By experiment, one obtains for Ge (Fd-3m, diamond, split-off, 300 K) a hole mass of 0.1 m_e.

Measurements on InP (F-43m, zinc blende, light holes, 300 K) yield a hole mass of 0.12 m_e.

By experiment, one obtains for InP (from low-temperature measurements) a hole mass of 0.64 m_e.

By experiment, one obtains for ZnTe (zincblende) a hole mass of 0.65 m_e.

By experiment, one obtains for Bi (cyclotron mass of semimetal, magnetic field along C3, liquid helium temperature, along c) a hole mass of 0.063 m_e.

By experiment, one obtains for InAs (weighted average) a hole mass of 0.4 m_e.

By experiment, one obtains for Ru2Si3 (Pbcn, orthorhombic) a hole mass of 7.5 m_e.

Measurements on C (diamond, light holes) yield a hole mass of 0.26 m_e.

Measurements on In0.53Ga0.47As (F-43m, zincblende, heavy holes, 4.2 K) yield a hole mass of 0.6 m_e.

By experiment, one obtains for Si (light holes, 300 K) a hole mass of 0.16 m_e.

Measurements on CuGe2P3 (optical effective mass, p-type) yield a hole mass of 0.56 m_e.

By experiment, one obtains for Pb0.7Sn0.3Te (Fm-3m, 1.3e+17 carriers per cm³, NaCl type, at Fermi level, not band edge, transverse, 4.2 K) a hole mass of 0.0115 m_e.

By experiment, one obtains for P (black phosphorus, photon energy 1.3-3.2 meV, along a) a hole mass of 0.648 m_e.

Measurements on CdSnAs2 (I-42d, chalcopyrite, light holes, 300 K) yield a hole mass of 0.02 m_e.

Measurements on TlCl (polaron mass, 100 ellipsoid, at 5 K or lower, transverse, 5 K) yield a hole mass of 0.98 m_e.

Measurements on InP (F-43m, zincblende, density-of-states, heavy holes) yield a hole mass of 0.69 m_e.

By experiment, one obtains for GaSb (along [111], heavy holes) a hole mass of 0.43 m_e.

Measurements on AgBr (longitudinal) yield a hole mass of 1.71 m_e.

By experiment, one obtains for C (Fd-3m, diamond, averaged over warped energy surface, heavy holes) a hole mass of 0.663 m_e.

By experiment, one obtains for C (Fd-3m, diamond, approximate) a hole mass of 0.7 m_e.

By experiment, one obtains for Pb0.63Sn0.37Te (Fm-3m, 2.3e+20 carriers per cm³, NaCl type, susceptibility mass, p-type, Drude fit, 77 K) a hole mass of 0.453 m_e.

Measurements on CdTe (F-43m, zincblende, 300 K) yield a hole mass of 0.75 m_e.

By experiment, one obtains for GaAs (density-of-states, 300 K) a hole mass of 0.47 m_e.

By experiment, one obtains for ZnO (along c, 1.6 K) a hole mass of 0.59 m_e.